## GaAs
Experimental results
electron affinity: 4.1 eV

## Ge
Experimental results
electron affinity: 4.2 eV